Experimental results

Mn4FeGe3 by measurement -> Curie temperature 322 K
La12Fe57.5As41 (Pmmn) by measurement -> Curie temperature 125 K
Fe78Mo2B20 (amorphous) by measurement -> Curie temperature 595 K
CoInCrS4 (Fd-3m, spinel) by measurement -> Curie temperature 187 K
VI3 (approximate) by measurement -> Curie temperature 50 K
Ni2MnSn (Heusler) by measurement -> Curie temperature 340 K
Ga0.995Mn0.005As (film, annealed epitaxial film, 70-200 nm thick) by measurement -> Curie temperature 15 K
TbMn2Ge2 (low-temperature ferromagnetic phase; antiferromagnetic above this) by measurement -> Curie temperature 95 K